Experimental results

Researchers measured KVO3(H2O) (shared oxygen, for V-O) and found that its bond length is 1.95 Å.
When NaNO2 (for N-O, 435 K) is measured, the bond length is 1.229 Å.
Researchers measured SNSb2F11 (P21/c, corrected for libration, for S-N) and found that its bond length is 1.42 Å.
When GeO2 (P3221, α-quartz-like, longer of two independent distances, for Ge-O) is measured, the bond length is 1.741 Å.
When Ag2Te (monoclinic Ag2Te-III, Ag(I) site, shortest distance, for Ag-Te) is measured, the bond length is 2.86 Å.
Researchers measured BaTiO3 (tetragonal, shortest Ti-O bond, for Ti-O, along c) and found that its bond length is 1.8 Å.
When CaMgSi2O6 (C2/c, diopside, to O1 site, for Si-O) is measured, the bond length is 1.603 Å.
Researchers measured Ga (for Ga-Ga, 298 K) and found that its bond length is 2.49 Å.
Researchers measured N2H5ClO4 (C2/c, to O(4) site, for Cl-O) and found that its bond length is 1.418 Å.
When Cr2NiO4 (Fd-3m, spinel, for Ni-O) is measured, the bond length is 1.93 Å.
When ZnO (four-coordinate Zn, for Zn-O) is measured, the bond length is 1.98 Å.
When Eu2(OH)4SO4(H2O)2 (powder, shortest rare earth-hydroxyl oxygen distance, for Eu-O) is measured, the bond length is 2.36 Å.